Measured properties

Researchers measured Re (polycrystal, 293 K) and found that its Poisson's ratio is 0.296. When CaF2 (polycrystal, Hill average computed from single-crystal elastic constants, 693 K) is measured, the Poisson's ratio is 0.305. Researchers measured Si3N4 (P63, polycrystal, β) and found that its Poisson's ratio is 0.27. Researchers measured Be (P63/mmc, polycrystal, hcp, hot extruded from powder, textured, tested along extrusion direction, 298 K) and found that its Poisson's ratio is 0.032. When In (298 K) is measured, the Poisson's ratio is 0.46. Researchers measured FeAl2O4 (Fd-3m, spinel, Hill average from single-crystal constants, 298 K) and found that its Poisson's ratio is 0.324. Researchers measured SiC (ceramic, sintered, 773 K) and found that its Poisson's ratio is 0.159. When C60 (polycrystal, fcc, approximate value, atmospheric pressure, 293 K) is measured, the Poisson's ratio is 0.3.